Reported measurements

[measured] PbZr0.5Ti0.5O3: static permittivity = 1800